Reported measurements

## CaO (ceramic, 96.3% dense, 298 to 673 K)
Lab-measured results
linear thermal expansion coefficient: 13 10⁻⁶/K

## Ho (P63/mmc, hcp, along c)
Lab-measured results
linear thermal expansion coefficient: 18.4 10⁻⁶/K

## Ti (99.0% purity, 293 to 1144 K)
Lab-measured results
linear thermal expansion coefficient: 10.3 10⁻⁶/K

## WC
Lab-measured results
linear thermal expansion coefficient: 6.9 10⁻⁶/K